[measured] MnF3 (C2/c, monoclinic): Néel temperature = 43 K
[measured] Ho2O2S (hexagonal): Néel temperature = 2.5 K
[measured] Sr2CoSbO6 (ordered double perovskite, approximate): Néel temperature = 40 K
[measured] YBa1.5K0.5(Cu0.95Fe0.05)3O6.1 (tetragonal, second of two magnetic Fe sites in Cu(2) layer, approximate): Néel temperature = 450 K
[measured] FePS3: Néel temperature = 117.4 K
[measured] ErCr4Al8: Néel temperature = 14 K
[measured] Cr2O3 (trigonal crystal structure): Néel temperature = 307.3 K
[measured] K2FeCl5(H2O) (orthorhombic): Néel temperature = 14.06 K
[measured] FeSn2: Néel temperature = 380 K
[measured] BaNi2(AsO4)2: Néel temperature = 18.7 K
[measured] FeOF: Néel temperature = 315 K
[measured] CrAu4 (tetragonal, approximate): Néel temperature = 400 K
[measured] BiFeO3: Néel temperature = 623 K
[measured] NpNiGa5 (transition from ferromagnetic to canted antiferromagnetic): Néel temperature = 18 K
[measured] Fe0.996S (NiAs type): Néel temperature = 598 K
[measured] YBa2Cu3O6 (tetragonal): Néel temperature = 415 K
[measured] CrSb (hexagonal layer): Néel temperature = 723 K
[measured] SrFe2As2: Néel temperature = 200 K
[measured] MnBi2Te4 (exfoliated flake, 5 septuple layers thick): Néel temperature = 23 K
[measured] ErFeO3 (orthoferrite): Néel temperature = 636 K
[measured] Ca2ErRuO6 (double perovskite): Néel temperature = 16 K
[measured] PdAs2O6 (approximate): Néel temperature = 150 K
[measured] PuC (NaCl type, approximate): Néel temperature = 100 K
[measured] CeCu5.2Ag0.8: Néel temperature = 0.7 K
[measured] GdBa2Cu3O7 (Gd sublattice; oxygen content nominal): Néel temperature = 2.23 K
[measured] CeB6 (zero field, below antiferroquadrupolar order at 3.3 K): Néel temperature = 2.3 K
[measured] GdSi (Pnma, orthorhombic FeB type, bulk): Néel temperature = 50 K
[measured] CoSO4: Néel temperature = 15.5 K
[measured] GdPd2Si (Pnma, Fe3C type): Néel temperature = 13.5 K
[measured] Na2CoCrF7: Néel temperature = 5.5 K
[measured] YCu3Cr4O12 (quadruple perovskite, coincides with Cu-Cr charge transfer): Néel temperature = 250 K
[measured] V2O3 (on cooling, with metal-insulator and corundum-monoclinic transition): Néel temperature = 150 K